Measured properties

Eu2SiO4 | experimental | Curie temperature 5.2 K
CrFe2Se4 | experimental | Curie temperature 320 K
La0.75Ca0.25MnO3 (orthorhombic perovskite) | experimental | Curie temperature 240 K
Fe74Cr6B20 (amorphous) | experimental | Curie temperature 450 K
Dy0.48Er0.32Gd0.2Co2 (F-43m, polycrystal, cubic C15 superstructure, upper of two magnetic transitions, in 0.03 T) | experimental | Curie temperature 179 K
Ca2FeMoO6 (powder, monoclinic double perovskite) | experimental | Curie temperature 350 K
La0.7Sr0.3MnO3 (film, 600 A film, compressively strained on (100) LaAlO3) | experimental | Curie temperature 343 K
Li0.5Cr1.25Fe1.25O4 (ferrimagnetic Neel temperature, intersecting tangents) | experimental | Curie temperature 500 K
CuCr2Te3I | experimental | Curie temperature 281 K
Fe81Y10Zr9 (amorphous) | experimental | Curie temperature 470 K
La0.7Sr0.3MnO3 (film, approximate, epitaxial on LaAlO3 (001)) | experimental | Curie temperature 320 K
Fe72.6B27.4 (amorphous, film, electroless-plated) | experimental | Curie temperature 776 K
Ho (helix to conical ferromagnet) | experimental | Curie temperature 19 K
Co2FeSi (Fm-3m, L21, approximate) | experimental | Curie temperature 1100 K
Dy (transition from antiferromagnetic to ferromagnetic) | experimental | Curie temperature 85 K
Lu2Co17 (P63/mmc, Th2Ni17 type) | experimental | Curie temperature 1210 K